Values from experiment

- Mo (473 K): thermal conductivity (experimental) 125 W/(m K)
- Al2O3 (ceramic, 99.9% pure, MgO-doped, under 0.1% porosity): thermal conductivity (experimental) 30 W/(m K)
- BeO (P63mc, wurtzite): thermal conductivity (experimental) 300 W/(m K)
- UO2 (average over temperature range, 473 to 1273 K): thermal conductivity (experimental) 3.6 W/(m K)
- Zn (pure, 273.15 K): thermal conductivity (experimental) 113 W/(m K)
- Cu2CdSnSe4 (I-42m, stannite, 298 K): thermal conductivity (experimental) 1 W/(m K)
- Ti (77 K): thermal conductivity (experimental) 34 W/(m K)
- Na0.88Ca0.12Al1.12Si2.88O8 (albite, 298 K): thermal conductivity (experimental) 2 W/(m K)
- MnSi1.73 (700 K): thermal conductivity (experimental) 4.2 W/(m K)
- C (graphite, pyrolytic graphite, along c, 600 K): thermal conductivity (experimental) 2.7 W/(m K)
- Nb4AlC3 (300 K): thermal conductivity (experimental) 13 W/(m K)
- Nb (673 K): thermal conductivity (experimental) 59 W/(m K)
- Al2O3 (ceramic): thermal conductivity (experimental) 35 W/(m K)
- Yb0.29Co4Sb12 (Im-3, 6e+20 carriers per cm³, filled skutterudite, n-type, total, 300 K): thermal conductivity (experimental) 3.6 W/(m K)
- SnO2 (ceramic, approximate typical value, dense, fine-grained, 373 K): thermal conductivity (experimental) 25 W/(m K)
- Pb (473 K): thermal conductivity (experimental) 31 W/(m K)
- Cu0.7Zn0.3 (brass, Cu 70% Zn 30%, 573.2 K): thermal conductivity (experimental) 146 W/(m K)
- MgO (cubic, 250 K): thermal conductivity (experimental) 73 W/(m K)
- Mg (373 K): thermal conductivity (experimental) 157 W/(m K)
- CaF2 (83 K): thermal conductivity (experimental) 39 W/(m K)
- CaO (ceramic, 5-10% porosity, 373 K): thermal conductivity (experimental) 14 W/(m K)
- BeO (473 K): thermal conductivity (experimental) 146 W/(m K)
- Ca10Mg2Al4Si9O34(OH)4 (idocrase, 298 K): thermal conductivity (experimental) 2.5 W/(m K)
- GaP (300 K): thermal conductivity (experimental) 75 W/(m K)
- H2O (ice, approximate value): thermal conductivity (experimental) 2 W/(m K)
- Rb2BaCu8Te10 (300 K): thermal conductivity (experimental) 1.4 W/(m K)
- Te (trigonal, along c, 298 K): thermal conductivity (experimental) 3.4 W/(m K)
- CdSnAs2 (298 K): thermal conductivity (experimental) 4 W/(m K)
- TaC1.0 (approximate value, 293 K): thermal conductivity (experimental) 22 W/(m K)
- Ag42.5In42.5Yb15 (icosahedral quasicrystal, 298 K): thermal conductivity (experimental) 4.8 W/(m K)
- Se (amorphous, 298 K): thermal conductivity (experimental) 0.52 W/(m K)
- Mg (near room temperature): thermal conductivity (experimental) 156 W/(m K)